PbNb2O6 (orthorhombic tungsten bronze) was studied experimentally, and its unit cell equals a = 17.65 Å, b = 17.91 Å, c = 7.73 Å.

As measured, Se (α, monoclinic) is found to have a unit cell of a = 9.054 Å, b = 9.083 Å.

As measured, Na0.6CoO2 (powder, monoclinic) is found to have a unit cell of a = 4.839 Å, b = 2.831 Å, c = 5.71 Å.

CdTe (F-43m, zinc blende) was studied experimentally, and its unit cell equals a = 6.478 Å.

As measured, RuSb2 (loellingite, 298 K) is found to have a unit cell of b = 6.637 Å.

As measured, Mg2SiO4 (forsterite, Pbnm setting) is found to have a unit cell of a = 4.756 Å, b = 10.207 Å, c = 5.98 Å.

Mn5(OH)4(AsO4)2 (arsenoclasite) was studied experimentally, and its unit cell equals c = 5.79 Å.

As measured, Be (P63/mmc, α, hcp, 300 K) is found to have a unit cell of a = 2.283 Å, c = 3.584 Å.